Laboratory data

compound	magnetic anisotropy constant (experimental) [MJ/m³]
Fe (77 K)	0.0531
BaGa0.8Fe11.2O19 (P63/mmc, M structure (magnetoplumbite), K1, 298 K)	0.29
FePt (P4/mmm, film, L1_0, K1)	6
Ni54Fe19Ga27 (10M, 14M martensite, magnitude only, 4.2 K)	0.18
Ni (fcc, K1, cubic, 0 K)	-0.126
Sm0.85Tm2.15Fe5O12 (film, garnet, uniaxial anisotropy of bubble film)	0.019
Fe3O4 (magnetite, K1, cubic phase above Verwey transition)	-0.0135
GdCo5 (uniaxial K1)	4.6
Ni0.75Fe2.25O4 (cubic ferrite, 293 K)	-0.0049
Li0.034Fe2.949O4 (K1, 290 K)	-0.0095
MnFe2O4 (Fd-3m, spinel, K1, 298 K)	-0.003
PbFe12O19 (P63/mmc, magnetoplumbite, 293 K)	0.23
Fe3O4 (magnetite, K1, natural crystal, 298 K)	-0.014
Fe0.1Ni0.9 (K1; composition in %, 473 K)	-0.0002
LaCo5 (uniaxial K1)	5.9
Mg0.50Fe2.50O4 (298 K)	-0.0058
Nd2YAlFe4O12 (garnet, K1, in 6.4 T field, field dependent, 77 K)	-0.199
Co0.04Fe2.96O4 (K1, 300 K)	0.03
Ni0.5Zn0.5Fe2O4 (Fd-3m, spinel)	-0.0028
Fe (298 K)	0.045
Fe3O4 (300 K)	-0.0118
Co0.014Mg0.75Mn0.53Fe1.71O3.974 (Fd-3m, spinel, K1, 293 K)	-0.0035
Fe (film, bcc, in-plane four-fold K1, 12 nm epitaxial film on GaAs(001), 298 K)	0.039
Ni0.9592Cr0.0408 (K1, 298 K)	0